Experimental results

| composition | band gap [eV], measured |
|---|---|
| GaSb (0 K) | 0.8 |
| SiC (4H, approximate, 298 K) | 3.2 |